formula & method & Schottky barrier for electrons [eV] \\
\hline
SrBi2Ta2O9 (film, 180 nm film, with Pt) & experiment & 0.8 \\
GaAs (n-type, vacuum-cleaved surface, with Ag, 300 K) & experiment & 0.88 \\